Reported measurements

In the laboratory, In (tetragonal, 273 K) shows a thermal conductivity of 84 W/(m K).

In the laboratory, Mg (rounded value) shows a thermal conductivity of 160 W/(m K).

In the laboratory, Al2O3 (listed as alumina) shows a thermal conductivity of 36 W/(m K).

In the laboratory, Pd (298 K) shows a thermal conductivity of 71 W/(m K).

According to lab measurements, Cd (298 K) has a thermal conductivity of 97 W/(m K).

According to lab measurements, Gd2Zr2O7 (Fd-3m, pyrochlore, 1473 K) has a thermal conductivity of 1 W/(m K).

According to lab measurements, SnTe (lattice part, 298 K) has a thermal conductivity of 2.9 W/(m K).

According to lab measurements, Ta (800 K) has a thermal conductivity of 59 W/(m K).

According to lab measurements, Ag (highest-purity specimen, 100 K) has a thermal conductivity of 430 W/(m K).

In the laboratory, CsBr (224 K) shows a thermal conductivity of 1.2 W/(m K).

In the laboratory, Y2O3 (cubic) shows a thermal conductivity of 13 W/(m K).

In the laboratory, Cu (773 K) shows a thermal conductivity of 360 W/(m K).

In the laboratory, SiO2 (amorphous, fused quartz, 513 K) shows a thermal conductivity of 1.5 W/(m K).

According to lab measurements, Si (from fitted correlation, 250 K) has a thermal conductivity of 185 W/(m K).

In the laboratory, Bi2Te3 (p-type, conductivity 7.3e4 S/m) shows a thermal conductivity of 2 W/(m K).

In the laboratory, MgO (ceramic, bulk density 3.21 g/cm3, not fully dense, 422 K) shows a thermal conductivity of 28 W/(m K).

According to lab measurements, Mg (P63/mmc, hcp, 293 K) has a thermal conductivity of 165 W/(m K).

In the laboratory, Au (300 K) shows a thermal conductivity of 315 W/(m K).

According to lab measurements, Al (99.999% pure, annealed, 40 K) has a thermal conductivity of 2100 W/(m K).

In the laboratory, Be (P63/mmc, hcp, 873 K) shows a thermal conductivity of 104 W/(m K).

According to lab measurements, V (200 K) has a thermal conductivity of 31 W/(m K).

In the laboratory, Be (technical grade) shows a thermal conductivity of 159 W/(m K).

In the laboratory, Ni0.74Al0.26 (polycrystal, nominal composition, 300 K) shows a thermal conductivity of 27 W/(m K).

In the laboratory, PbTe (2e+18 carriers per cm³, p-type, 194 K) shows a thermal conductivity of 4 W/(m K).

In the laboratory, CrMnFeCoNi (298 K) shows a thermal conductivity of 14 W/(m K).

In the laboratory, Al2O3 (corundum (α), 1273 K) shows a thermal conductivity of 5.8 W/(m K).

According to lab measurements, Bi2Te3 (rhombohedral) has a thermal conductivity of 1.4 W/(m K).

According to lab measurements, ZrB2 (ceramic, hot pressed, fully dense, grain size 28.5 um, 2273 K) has a thermal conductivity of 82 W/(m K).

According to lab measurements, Fe0.65Ni0.35 (Invar, 36 wt% Ni) has a thermal conductivity of 10 W/(m K).

According to lab measurements, Bi2Se3 (n-type, fibre core, 300 K) has a thermal conductivity of 1.2 W/(m K).

According to lab measurements, Se (amorphous, 298 K) has a thermal conductivity of 0.51 W/(m K).

In the laboratory, SiC (polycrystal, CVD) shows a thermal conductivity of 300 W/(m K).